Experimental results

Researchers measured Zn0.68Cd0.32O (film, grown by MBE) and found that its band gap is 2.1 eV.
When CdS (approximate) is measured, the band gap is 2.4 eV.
Researchers measured CuGaSe2 (direct, 300 K) and found that its band gap is 1.7 eV.
When PbS (depends on assumed effective masses, p-n junction measurements, 298 K) is measured, the band gap is 0.4 eV.
Researchers measured InSb (bulk, 77 K) and found that its band gap is 0.2 eV.
Researchers measured GaN (direct, 300 K) and found that its band gap is 3.5 eV.
When ZnS (one of several polytypes) is measured, the band gap is 3.5 eV.
Researchers measured Pb5Ge3O11 (approximate) and found that its band gap is 3.2 eV.
When BaSnO3 (perovskite) is measured, the band gap is 3.2 eV.
When HfSe2 (P-3m1, 1T) is measured, the band gap is 1.1 eV.
When InP (direct, at low temperature) is measured, the band gap is 1.4 eV.
When ZrNiSn (half-Heusler, ARPES) is measured, the band gap is 0.7 eV.
When ZnS (F-43m, zincblende, direct) is measured, the band gap is 3.8 eV.
Researchers measured NaI (host of Tl-doped phosphor) and found that its band gap is 5.9 eV.
Researchers measured Al2O3 (R-3c, α, corundum) and found that its band gap is 8.7 eV.
When Al2S3 (α, 300 K) is measured, the band gap is 4.1 eV.